Values from experiment

Mg1.8Fe0.2SiO4 (olivine, 1500 K) by measurement -> elastic constant C22 159.8 GPa